Y2O3 (Ia-3, bixbyite) by measurement -> unit cell a = 10.61 Å
P (black, orthorhombic) by measurement -> unit cell a = 3.31 Å, b = 4.38 Å, c = 10.5 Å
LiZnSbO4 (spinel with superstructure) by measurement -> unit cell a = 8.55 Å
Hf4N3 (rhombohedral) by measurement -> unit cell a = 3.21 Å, c = 31.16 Å
Ta (Im-3m, bcc, 293 K) by measurement -> unit cell a = 3.3 Å
Cd4GeS6 (monoclinic) by measurement -> unit cell a = 12.34 Å
CaTiO3 (orthorhombic perovskite, setting with a as long axis, 298 K) by measurement -> unit cell a = 7.64 Å, b = 5.44 Å, c = 5.38 Å
Gd2Fe17 (P63/mmc, powder, Th2Ni17 type, quenched) by measurement -> unit cell a = 8.5 Å, c = 8.35 Å
NaNbO3 (Pm-3m, phase I, cubic, approximate, high-temperature phase) by measurement -> unit cell a = 3.93 Å
FeCr2O4 (Fd-3m, chromite) by measurement -> unit cell a = 8.34 Å
MgO (cubic substrate) by measurement -> unit cell a = 4.21 Å
Pu2Th (orthorhombic, crystal system uncertain) by measurement -> unit cell a = 9.82 Å, b = 8.16 Å, c = 6.68 Å